Values from experiment

NaAlSi3O8 (low albite, mean of tetrahedron, site T2m, for Si-O) was studied experimentally, and its bond length equals 1.616 Å.

As measured, NaHAs2O6 (octahedral As, terminal O, for As-O) is found to have a bond length of 1.77 Å.

Sr3SiO5 (P4/ncc, Sr(2)-O(1), shortest for Sr(2) site, for Sr-O) was studied experimentally, and its bond length equals 2.56 Å.

SrTe (for Sr-Te) was studied experimentally, and its bond length equals 3.3 Å.

As measured, SrCO3 (Pnma, strontianite, aragonite type, shortest of several Sr-O distances, for Sr-O) is found to have a bond length of 2.56 Å.

CoAs2 (P21/c, arsenopyrite type, short metal-metal bond, for Co-Co, 298 K) was studied experimentally, and its bond length equals 2.78 Å.

NaCaAlF6 (β, mean, 6-coordinate Ca, for Ca-F) was studied experimentally, and its bond length equals 2.308 Å.

As measured, HgS (black, for Hg-S) is found to have a bond length of 2.53 Å.

CsCdCl3 (for Cd-Cl) was studied experimentally, and its bond length equals 2.64 Å.

Bi (amorphous, film, first peak of radial distribution function, for Bi-Bi, 4.2 K) was studied experimentally, and its bond length equals 3.32 Å.

As measured, Cs2S6 (S(4)-S(5) bond in S6 chain, for S-S) is found to have a bond length of 2.12 Å.

As measured, CoI2 (CdX2 type, for Co-I) is found to have a bond length of 2.83 Å.